Experimental results

compound, source, vacancy migration energy [eV]
"NaCl (cation vacancy, from extrinsic diffusion, for Na)", measured, 0.77
"Pt (fcc, monovacancy, from analysis of self-diffusion data)", measured, 1.38
"Cu (quenched-in vacancies, stage III annealing)", measured, 0.72
PbBr2 (for Br), measured, 0.29
RbCl (for Rb), measured, 0.54
"NaBr (cation vacancy, migration enthalpy, for Na)", measured, 0.78
"LiI (cation vacancy, for Li)", measured, 0.38
"Si (one of three charge states, unassigned, for Si)", measured, 0.32
"Si (low-resistivity n-type, double negative vacancy)", measured, 0.18
Si, measured, 0.33
"Au (stage III activation energy, ascribed to single vacancies)", measured, 0.86
"Si (one of two values, depending on vacancy charge state (Fermi level); electron-irradiated, 80 to 100 K)", measured, 0.18